Reported measurements

Measurements on BaNiF4 (Cmc21, orthorhombic, for Ni, 4.2 K) yield an ordered moment of 2 μB.

Measurements on MnSe2 (Pa-3, cubic, for Mn, 4.2 K) yield an ordered moment of 5 μB.

By experiment, one obtains for Nd2Fe11.96Si2.04B (P42/mnm, 16k1 site, for Fe, 8 K) an ordered moment of 1.7 μB.

Measurements on K5V3F14 (P4/mnc, chiolite type, V(2) site, approximate, for V, 4.2 K) yield an ordered moment of 1.5 μB.

By experiment, one obtains for Cr (bulk, maximum moment, for Cr) an ordered moment of 0.59 μB.

By experiment, one obtains for Ni0.95Mn0.05 (in 20 kOe field, for Ni, 188 K) an ordered moment of 0.57 μB.

By experiment, one obtains for GdMn2O5 (Gd3/Gd4 sites, scaled to assumed Mn moments of 3 and 4 muB, for Gd, 5 K) an ordered moment of 4.8 μB.

Measurements on CoO (for Co) yield an ordered moment of 3.4 μB.